Values from experiment

Si0.49C0.51 (amorphous, film, hydrogenated (a-SixC1-x:H), plasma CVD film) by measurement -> static permittivity 6.1
Na0.5K0.5NbO3 (ceramic) by measurement -> static permittivity 500
Gd2O3 (bixbyite) by measurement -> static permittivity 11
AlAs (F-43m, zincblende) by measurement -> static permittivity 10.16